Experiments find that Zn (93 to 273 K) has a linear thermal expansion coefficient of 26.4 10⁻⁶/K. Experiments find that SiO2 (quartz, in the basal plane, 100 K) has a linear thermal expansion coefficient of 9.1 10⁻⁶/K. Experiment gives Al2O3 (R-3c, ceramic, α (corundum), 99.9% pure, 298 to 1273 K) a linear thermal expansion coefficient of 7.8 10⁻⁶/K. Experiment gives Pu (α, along b, 294 to 377 K) a linear thermal expansion coefficient of 73 10⁻⁶/K. Experiment gives Np (Pnma, α, 99.97% purity, 525 K) a linear thermal expansion coefficient of 32.7 10⁻⁶/K. Experiment gives CaF2 (Fm-3m, fluorite) a linear thermal expansion coefficient of 18.7 10⁻⁶/K. Experiments find that SiO2 (quartz (trigonal), along c, 298 K) has a linear thermal expansion coefficient of 7.45 10⁻⁶/K. Experiments find that Fe (commercial purity) has a linear thermal expansion coefficient of 12.2 10⁻⁶/K. Experiments find that CuCl (F-43m, sphalerite, 300 K) has a linear thermal expansion coefficient of 15.4 10⁻⁶/K. Experiments find that ThO2 (298 K) has a linear thermal expansion coefficient of 8.2 10⁻⁶/K. Experiments find that BeO (ceramic, 99.5% pure, 298 to 473 K) has a linear thermal expansion coefficient of 6.4 10⁻⁶/K. Experiments find that Mn0.778Ge0.201Fe0.021 (annealed) has a linear thermal expansion coefficient of -0.9 10⁻⁶/K. Experiment gives Pt (1173 K) a linear thermal expansion coefficient of 11.27 10⁻⁶/K. Experiment gives BN (hexagonal, in the basal plane) a linear thermal expansion coefficient of -2.73 10⁻⁶/K. Experiment gives Pd (Fm-3m, fcc) a linear thermal expansion coefficient of 11.11 10⁻⁶/K. Experiments find that Cu (83 to 273 K) has a linear thermal expansion coefficient of 14 10⁻⁶/K.